| composition | unit cell, experimental |
|---|---|
| Cu3Sn (D0_a) | b = 4.32 Å |
| CdTb2S4 (I-43d, Th3P4 type) | a = 8.58 Å |
| TiO2 (TiO2-II, α-PbO2 type) | a = 4.52 Å, b = 5.49 Å, c = 4.94 Å |
| BaSiO3 (orthorhombic) | c = 12.42 Å |
| Na2BeF4 (P-3m1, trigonal) | a = 5.31 Å, c = 7.08 Å |
| Cu13Ge2Fe2S16 (germanite, cubic) | a = 10.59 Å |
| K3GaP3O9N (cubic) | a = 9.76 Å |
| Ce3Br(SiS4)2 (monoclinic) | a = 15.71 Å |
| LaB4 (P4/mbm, powder, UB4 type, 298 K) | a = 7.32 Å, c = 4.18 Å |
| Sr(Mg0.33Nb0.67)O3 (hexagonal ordered Ba(Sr0.33Ta0.67)O3 type perovskite) | a = 5.66 Å, c = 6.98 Å |
| Bi2Te1.58S1.42 (R-3m, 200 K) | a = 4.2 Å, c = 29.47 Å |
| AgI (α) | a = 5.03 Å |
| Er4Ni3Si (CrB type) | a = 3.73 Å, b = 10.2 Å, c = 4.08 Å |
| KIO3 (Pm-3m, cubic perovskite) | a = 4.47 Å |
| NH4Al(SO4)2(H2O)12 (cubic alum, 288 K) | a = 12.24 Å |
| MnU3O10 (powder, hexagonal, probably subcell) | a = 3.79 Å, c = 4.14 Å |
| Na3AlF6 (cryolite, monoclinic) | b = 5.6 Å, c = 7.8 Å |
| NbO (Fm-3m, cubic) | a = 4.2 Å |
| Ag7SiS5Br (cubic) | a = 10.59 Å |
| MoN (Fm-3m, film, B1 (NaCl type), reactive rf sputtered) | a = 4.21 Å |
| Ho0.5Nd0.5Al2 | a = 7.9 Å |
| KFeS2 (F5a) | a = 7.05 Å, b = 11.28 Å, c = 5.4 Å |
| FeSi2 (β) | c = 7.84 Å |
| HgTlS2 (tetragonal, compound not found in later study) | a = 12.2 Å, c = 6.6 Å |
| SiAl8O2N8 (27R) | a = 3.06 Å, c = 71.98 Å |
| InTaO4 (powder, monoclinic wolframite-type) | a = 5.16 Å, b = 5.78 Å, c = 4.83 Å |
| Sr(Fe0.5Nb0.5)O3 (perovskite) | a = 3.97 Å |
| Ca6GaN5 (hexagonal) | a = 6.28 Å, c = 12.2 Å |
| Ni1.6UAs2 (P4/nmm, CaBe2Ge2 type) | a = 3.99 Å, c = 9.28 Å |
| Au4V (I4/m, Ni4Mo type) | a = 6.4 Å, c = 3.98 Å |
| IrGe1.5Se1.5 (cubic) | a = 8.56 Å |
| Pb3SO6 (β, monoclinic) | c = 8.05 Å |